Measured properties

formula & method & unit cell \\
\hline
BAs (603.3 K) & experiment & a = 4.78 Å \\
Tc (hcp) & experiment & a = 2.74 Å, c = 4.4 Å \\
Sr(Sr0.5Re0.5)O3 (tetragonal) & experiment & a = 8.41 Å, c = 8.13 Å \\
Si (powder, diffraction standard value) & experiment & a = 5.43 Å \\
GeSe (in-plane axis) & experiment & c = 4.38 Å \\
NaSi7O13(OH)3(H2O)3 (magadiite, natural, monoclinic indexing) & experiment & a = 7.22 Å, b = 15.7 Å, c = 6.91 Å \\
Pb0.95La0.05Zr0.54Ti0.46O3 (ceramic, tetragonal perovskite, doped 0.5 at% Gd2O3) & experiment & a = 4.1 Å, c = 4.17 Å \\
CrSe1.44 (powder, NiAs type, Cr-rich limit of gamma phase, about 59 at.% Se) & experiment & a = 3.61 Å, c = 5.79 Å \\